| formula | band gap [eV], lab-measured |
|---|---|
| LiGaTe2 (chalcopyrite) | 2.31 |
| TiO2 (P42/mnm, rutile, crystalline) | 3.05 |
| BeO | 10.4 |
| TiO2 (P42/mnm, rutile, direct) | 3.06 |
| In0.52Al0.48As (298 K) | 1.45 |
| Bi2Te3 (hexagonal, 300 K) | 0.15 |
| CsSmGeSe4 (orthorhombic) | 2.2 |
| BaFBr (Eu-doped phosphor) | 8.3 |